Experimental results

Mg (approximate value, 294 K) | experimental | thermal conductivity 159 W/(m K)
Ag (373 K) | experimental | thermal conductivity 420 W/(m K)
C (polycrystal, graphite, 373 K) | experimental | thermal conductivity 107 W/(m K)
Ta2O5 (film, cross-plane, 0.5-2.0 um sputtered film on silicon) | experimental | thermal conductivity 0.12 W/(m K)
CeOs4P12 (Im-3, 5e+19 carriers per cm³, filled skutterudite, LaFe4P12 type, p-type, as-grown, 298 K) | experimental | thermal conductivity 10.5 W/(m K)
SiO2 (polycrystal, quartz, average over orientations) | experimental | thermal conductivity 7.8 W/(m K)
Os (polycrystal, 373.2 K) | experimental | thermal conductivity 87 W/(m K)
Al (99% pure Al, 291 K) | experimental | thermal conductivity 211 W/(m K)
CaSO4 (273 K) | experimental | thermal conductivity 5.2 W/(m K)
Si (Fd-3m, diamond) | experimental | thermal conductivity 146.5 W/(m K)
Cr (293 K) | experimental | thermal conductivity 90 W/(m K)
LaF3 (197 K) | experimental | thermal conductivity 5 W/(m K)
Cu (99.95% purity) | experimental | thermal conductivity 398 W/(m K)
Gd (along c, 80 K) | experimental | thermal conductivity 14 W/(m K)
Mg (hexagonal, 273 to 373 K) | experimental | thermal conductivity 143 W/(m K)
Ti (773 K) | experimental | thermal conductivity 18 W/(m K)
Al73Pd22.9Mn4.1 (ξ', 298 K) | experimental | thermal conductivity 8.6 W/(m K)
Sn (polycrystal, white, 273.2 K) | experimental | thermal conductivity 68 W/(m K)
Zn (hcp, 293 K) | experimental | thermal conductivity 117 W/(m K)
TiC (face-centred cubic) | experimental | thermal conductivity 17.33 W/(m K)
CaCO3 (R-3c, calcite, orientation average from single-crystal values, 298 K) | experimental | thermal conductivity 4.5 W/(m K)
NaF (along [100], 80 K) | experimental | thermal conductivity 130 W/(m K)
GaP (p-type, 150 K) | experimental | thermal conductivity 210 W/(m K)
Bi2Te2.5Se0.5 (p-type) | experimental | thermal conductivity 1.19 W/(m K)